Laboratory data

According to lab measurements, YVO4 (I41/amd, zircon type, shorter of two sets of four M-O distances, for Y-O) has a bond length of 2.3 Å.